Some typical values of the bandgap are 0 eV for LaIrSi₃ and 1.2 eV for Ir₃Si₅.